Measured properties

formula & method & Young's modulus [GPa] \\
\hline
Ti & experiment & 103.5 \\
ZrO2 (ceramic, orthopedic-grade zirconia) & experiment & 201 \\
TiC (fcc) & experiment & 400 \\
Co75B25 (amorphous, 293 K) & experiment & 176.5 \\
SiC (α, whisker, tensile along its axis) & experiment & 482 \\
Ag (293 K) & experiment & 76 \\
Al2O3 (ceramic, commercial material, 293 K) & experiment & 365 \\
Si3N4 (ceramic, sintered) & experiment & 284 \\
CoPt (tempered after quenching, partly ordered) & experiment & 196.13 \\
BN (polycrystal, hexagonal, pyrolytic (CVD), textured, approximate, along c, 298 K) & experiment & 6.9 \\
C (monolayer, graphene, approximate value, freestanding monolayer, in the basal plane, 298 K) & experiment & 1000 \\
Si3N4 (whisker, along its axis) & experiment & 380 \\
W (298 K) & experiment & 386 \\
Al2O3 (R-3c, ceramic, α, 99.9% pure, grain size 1-6 um) & experiment & 386 \\
Pb0.71Sn0.29Te (Fm-3m, NaCl type, along [111], 298 K) & experiment & 35.2 \\
Pd (Fm-3m, A1) & experiment & 121.21 \\